Values from experiment

compound	core-level binding energy (measured) [eV]
Hf (4p1/2, for Hf)	437
Au (5s, for Au)	108
Sn2S3 (2p3/2, for S)	161.5
Fe3O4 (2p1/2, for Fe)	724.1
Zn (2s, for Zn)	1196.2
Zn (3d, doublet unresolved, for Zn)	10.2
NiF2(H2O)4 (1s, C 1s = 285.0 eV reference, for O)	532.8
GaAs (3d, for Ga)	19.1
In2O3 (film, 3d5/2, in thermal oxide layer on CuInSe2, for In)	444.8
K3Co(CN)6 (2p1/2, for Co)	797
CuInS2 (film, 3d3/2, for In)	452.2
Ba (4d3/2, for Ba)	93